Measured properties

Experiments find that NaMg3Al6Si6O18(BO3)3(OH)4 (R3m, at 589 nm, dravite (tourmaline), along c) has a refractive index of 1.612.
Experiments find that Ge (at 3000 nm, low resistivity n-type) has a refractive index of 4.049.
Experiments find that HfO2 (film, at 633 nm) has a refractive index of 2.01.
Experiments find that Ca(VO)(Si4O10)(H2O)4 (Cmc21, at 589 nm, pentagonite, greatest principal value) has a refractive index of 1.547.
Experiments find that Ge4Sb2Te7 (film, at 405 nm, crystalline phase, 298 K) has a refractive index of 2.
Experiments find that Pt (at 633 nm) has a refractive index of 2.33.
Experiment gives KMgCl3(H2O)6 (at 589 nm, carnallite, middle principal value) a refractive index of 1.474.
Experiment gives CoSeO4(H2O)6 (at 589 nm, least principal value) a refractive index of 1.47.
Experiments find that NH4Cl (at 527 nm, solid) has a refractive index of 1.6464.
Experiments find that BaSiO3 (at 589 nm, least principal value) has a refractive index of 1.673.
Experiment gives Zn2SiO4 (at 589 nm, willemite, in the basal plane) a refractive index of 1.696.
Experiments find that Mg3Nd2(NO3)12(H2O)24 (at 486.1 nm, hexagonal, in the basal plane) has a refractive index of 1.5368.